Experimental results

Q: What cohesive energy has been measured for Mg (enthalpy of atomization at 298 K, 298 K)?
A: 149 kJ/mol.

Q: What cohesive energy has been measured for V (standard enthalpy of vaporization to monatomic gas at 298 K, 298 K)?
A: 516 kJ/mol.